Experimental results

Mo2C (P63/mmc, hexagonal close-packed L'3, 100 g load) was studied experimentally, and its Vickers hardness equals 1800 kgf/mm².

FeS (hexagonal) was studied experimentally, and its Vickers hardness equals 100 kgf/mm².